## C (Fd-3m, film, diamond, ultrananocrystalline CVD film, 3-5 nm grains, sp2 grain boundaries)
Experimental results
Young's modulus: 967 GPa

## BaTiO3 (ceramic, commercial poled ceramic, constant field, 298 K)
Experimental results
Young's modulus: 118 GPa

## Y0.08Zr0.92O1.96
Experimental results
Young's modulus: 200 GPa

## Si3N4 (ceramic, typical technical grade)
Experimental results
Young's modulus: 280 GPa

## Ti0.61Nb0.39 (polycrystal, β, annealed 800 °C, water quenched)
Experimental results
Young's modulus: 78 GPa

## C (amorphous, film, diamond-like carbon, sputtered at 500 C, 100 W, on Al)
Experimental results
Young's modulus: 76.2 GPa

## Ni (Fm-3m, fcc, about 99.8% pure, vacuum-melted, 293 K)
Experimental results
Young's modulus: 207 GPa

## C (monolayer, graphene, approximate value)
Experimental results
Young's modulus: 1000 GPa

## HgTe (F-43m, zincblende, on (111) plane, along in (111) plane)
Experimental results
Young's modulus: 40.3 GPa

## Al (fcc, derived from single-crystal elastic constants, along [100])
Experimental results
Young's modulus: 63.7 GPa

## SiC (sublimed, 298 K)
Experimental results
Young's modulus: 467 GPa

## ZnS
Experimental results
Young's modulus: 87 GPa

## Si3N4 (whisker, along whisker axis, 298 K)
Experimental results
Young's modulus: 379 GPa

## AuSn (P63/mmc, δ, bulk specimen)
Experimental results
Young's modulus: 87 GPa

## Al2O3 (sapphire)
Experimental results
Young's modulus: 441 GPa

## Re (673 K)
Experimental results
Young's modulus: 420 GPa

## Fe3Al (DO3, listed for Cr-containing Fe3Al (about 5% Cr, minor Mo, Nb, Zr, B))
Experimental results
Young's modulus: 140 GPa

## Mn (annealed, 293 K)
Experimental results
Young's modulus: 191 GPa

## Al2O3 (R-3c, α (sapphire))
Experimental results
Young's modulus: 471 GPa

## SiC (ceramic, representative engineering ceramic)
Experimental results
Young's modulus: 400 GPa

## Al2O3 (ceramic, commercial ceramic, density 3.9 g/cm3)
Experimental results
Young's modulus: 370 GPa

## Cr (film, electrodeposited at 85 C, annealed 1 h at 1200 C)
Experimental results
Young's modulus: 245.17 GPa

## MgAl2O4 (ceramic, spinel)
Experimental results
Young's modulus: 268 GPa

## Al2O3 (ceramic, cutting-tool ceramic)
Experimental results
Young's modulus: 400 GPa